Laboratory data

Experiment gives Si3N4 a transverse speed of sound of 6.3 km/s.
Experiments find that Al2O3 has a transverse speed of sound of 6.4 km/s.
Experiments find that NaCl (isotropic medium value, 298 K) has a transverse speed of sound of 2.58 km/s.
Experiment gives Na0.42Ca0.58Al1.58Si2.42O8 (plagioclase, displacement along [-101], along [101]) a transverse speed of sound of 3.65 km/s.